Reported measurements

Researchers measured CoCrFeMnNi (Fm-3m, fcc) and found that its unit cell is a = 3.597 Å.
When Co(NH3)6(SeO4)Br (Fm-3m, K2PtCl6 type) is measured, the unit cell is a = 10.63 Å.
Researchers measured Ni50Mn25Ga19Fe6 (polycrystal, 7M martensite, as-spun fibre, nominal composition, 298 K) and found that its unit cell is a = 6.159 Å, b = 5.755 Å, c = 5.507 Å.
Researchers measured La2NiO4 (I4/mmm, Ruddlesden-Popper type) and found that its unit cell is a = 3.869 Å, c = 12.646 Å.